Measured properties

composition, source, bond length [Å]
"SrTe (Fm-3m, rock-salt, for Sr-Te)", experimental, 3.32
"Sn2OF2 (C2/m, shortest Sn-O, for Sn-O)", experimental, 2.04
"Bi (trigonal, for Bi-Bi, 298 K)", experimental, 3.1
"Fe (Im-3m, bcc, for Fe-Fe, 298 K)", experimental, 2.482
"Mg2SiO4 (Pnma, forsterite, Mg(1)-O(3) bond, for Mg-O, 298 K)", experimental, 2.131
"YPd3S4 (Pm-3n, powder, NaPt3O4 type, for Pd-S)", experimental, 2.3458
"K2OsO2Cl4 (I4/mmm, tetragonal, for Os-Cl)", experimental, 2.379
"Zn2SnO4 (Fd-3m, spinel, for Sn-O)", experimental, 2.09
"PtSb2 (Pa-3, pyrite type, for Pt-Sb)", experimental, 2.67
"Ba3Cu2O4Cl2 (Pmma, Cu2 site, for Cu-Cl, 293 K)", experimental, 2.572
"Cu(OH)Cl (P21/c, monoclinic, shortest Cu-Cl distance, for Cu-Cl)", experimental, 2.3
"RhF3 (R32, for Rh-F)", experimental, 2.01